formula, source, Curie temperature [K]
"Gd4Bi3 (I-43d, anti-Th3P4 type)", measured, 332
Co0.786Ti0.214, measured, 38
MnFeCrO4, measured, 375
La(Fe0.861Si0.139)13, measured, 211
UP0.72S0.28, measured, 109
"NdGdFe16Co (R-3m, powder, Th2Zn17 type)", measured, 527
"Cr5S6 (polycrystal, NiAs type with ordered vacancies, ferrimagnetic Curie point, sample CrS1.194)", measured, 305
"La1.2Sr1.8Mn2O7 (approximate, long-range field-induced order)", measured, 120